Q: What refractive index has been measured for Al2Si2O5(OH)4 (at 589 nm, kaolinite, middle principal value)?
A: 1.566.

Task: give the experimental result for AgBr (at 2000 nm).
Answer: refractive index 2.2

Q: What refractive index has been measured for LiTaO3 (R3c, at 600 nm, in the basal plane, 298 K)?
A: 2.1834.

Q: What refractive index has been measured for ZnSe (film, at 514.5 nm, thermally evaporated)?
A: 2.72.

Q: What refractive index has been measured for NH4VO3 (Pbcm, at 589 nm, least principal value)?
A: 1.828.

Task: give the experimental result for Si (at 632.8 nm).
Answer: refractive index 3.875

Q: What refractive index has been measured for Ge (infrared window data)?
A: 4.01.

Task: give the experimental result for SiO2 (amorphous, at 850 nm, fused silica).
Answer: refractive index 1.453